Values from experiment

KGd(WO4)2 (Yb-doped, along c, 373 K) was studied experimentally, and its thermal conductivity equals 3.4 W/(m K).